## AgF
Experimental results
heat of fusion: 4 kcal/mol

## SiO2 (quartz)
Experimental results
heat of fusion: 2 kcal/mol

## CsNO3
Experimental results
heat of fusion: 3.2 kcal/mol

## NiSi
Experimental results
heat of fusion: 11 kcal/mol

## Tb (β)
Experimental results
heat of fusion: 2.6 kcal/mol

## Ge (Fd-3m, diamond cubic)
Experimental results
heat of fusion: 8.1 kcal/mol

## Tl
Experimental results
heat of fusion: 0.97 kcal/mol

## Ni (Fm-3m, fcc)
Experimental results
heat of fusion: 4.2 kcal/mol

## Cd3As2
Experimental results
heat of fusion: 29 kcal/mol

## KF (approximate)
Experimental results
heat of fusion: 6.3 kcal/mol

## CaF2 (Fm-3m, fluorite)
Experimental results
heat of fusion: 7.1 kcal/mol

## LiF
Experimental results
heat of fusion: 6.5 kcal/mol